Reported measurements

Experiment gives Ni (magnetic saturation field, 298 K) an elastic constant C44 of 124 GPa.

Experiments find that NaCl (Fm-3m, rock salt) has an elastic constant C44 of 12.94 GPa.

Experiments find that Ru (hcp, lowest temperature with data) has an elastic constant C44 of 189.1 GPa.

Experiments find that B (R-3m, β-B) has an elastic constant C44 of 198 GPa.

Experiment gives InP (cubic, 298 K) an elastic constant C44 of 46 GPa.

Experiment gives Sc (hexagonal, 298 K) an elastic constant C44 of 27.7 GPa.

Experiment gives PbTiO3 an elastic constant C44 of 71 GPa.

Experiments find that CdS (hexagonal, adiabatic, 300 K) has an elastic constant C44 of 14.89 GPa.

Experiment gives Ge (high purity, 293 K) an elastic constant C44 of 66.8 GPa.

Experiments find that Li2B4O7 (tetragonal (4mm)) has an elastic constant C44 of 58.5 GPa.

Experiment gives Nb (663 K) an elastic constant C44 of 29.7 GPa.

Experiment gives Al (adiabatic, 298 K) an elastic constant C44 of 28.2 GPa.

Experiment gives GaN (hexagonal) an elastic constant C44 of 105 GPa.

Experiments find that ZnSO4(H2O)7 (orthorhombic, 298 K) has an elastic constant C44 of 7.8 GPa.

Experiments find that KMg3AlSi3O10(OH)2 (phlogopite, natural crystal, monoclinic treated as hexagonal, 298 K) has an elastic constant C44 of 5.6 GPa.

Experiment gives H2O (ice (hexagonal)) an elastic constant C44 of 3 GPa.

Experiment gives Co (hexagonal, 298 K) an elastic constant C44 of 71 GPa.

Experiments find that Ga2O3 (β, 298 K) has an elastic constant C44 of 49 GPa.

Experiment gives NiZr2 (I4/mcm, CuAl2 (C16) type) an elastic constant C44 of 24 GPa.

Experiments find that CaF2 has an elastic constant C44 of 33.83 GPa.

Experiment gives TiAl (γ) an elastic constant C44 of 109 GPa.

Experiments find that Mo (Im-3m, bcc, adiabatic, 298 K) has an elastic constant C44 of 106.8 GPa.

Experiment gives Be (P63/mmc, hcp, 298 K) an elastic constant C44 of 163 GPa.

Experiments find that Ba2NaNb5O15 (orthorhombic mm2, constant electric field) has an elastic constant C44 of 65 GPa.